- BP (F-43m): Young's modulus (experimental) 324 GPa
- NaBr (Fm-3m, rock salt, along [111]): Young's modulus (experimental) 25.3 GPa
- Nb2Be17 (polycrystal, 298 K): Young's modulus (experimental) 296 GPa
- SiC (F-43m, polycrystal, 3C, 298 K): Young's modulus (experimental) 457 GPa
- Sn (polycrystal, recrystallised, fine-grained): Young's modulus (experimental) 44.33 GPa
- Al (polycrystal, 99.992% Al, annealed sheet): Young's modulus (experimental) 69 GPa
- Al2O3 (R-3c, corundum, c-axis orientation 75°, along 75° to c): Young's modulus (experimental) 386 GPa
- Fe (α, 293 K): Young's modulus (experimental) 218 GPa
- Ag (minimum over crystal directions, 298 K): Young's modulus (experimental) 43 GPa
- Cu (polycrystal, quarter hard, 295 K): Young's modulus (experimental) 130 GPa
- InP (along [100]): Young's modulus (experimental) 60.7 GPa
- ZrC: Young's modulus (experimental) 407 GPa
- Si3N4 (whisker, along whisker axis): Young's modulus (experimental) 360 GPa
- Al2O3 (ceramic, 99% Al2O3): Young's modulus (experimental) 375 GPa
- Si (substrate wafer, indentation elastic modulus): Young's modulus (experimental) 147 GPa
- Al2O3 (ceramic, 96% alumina ceramic): Young's modulus (experimental) 314 GPa
- Fe0.752Al0.248 (polycrystal, in 1500 Oe field, near magnetic saturation, 298 K): Young's modulus (experimental) 130 GPa
- Zn (polycrystal, rolled zinc): Young's modulus (experimental) 82 GPa
- NbBe12 (tetragonal, 1644 K): Young's modulus (experimental) 103 GPa
- Co (298 K): Young's modulus (experimental) 212.8 GPa
- Ca5(PO4)3(OH) (ceramic, hydroxyapatite, high-density polycrystal): Young's modulus (experimental) 100 GPa
- Ni (whisker): Young's modulus (experimental) 210 GPa
- CrN (Fm-3m, film, rock-salt): Young's modulus (experimental) 250 GPa
- Al2O3 (polycrystal, fibres, extrapolated to zero porosity, 298 K): Young's modulus (experimental) 316 GPa